Laboratory data

MnBr2 | experimental | melting point 698 °C
PdSi (incongruent (peritectic)) | experimental | melting point 901 °C
Pt0.848Ir0.152 | experimental | melting point 1821 °C
LiNbO3 | experimental | melting point 1265 °C